Measured properties

[experimental] RbTiOPO4 (orthorhombic): elastic constant C44 = 33 GPa
[experimental] SiC (P63mc, 4H, 300 K): elastic constant C44 = 163 GPa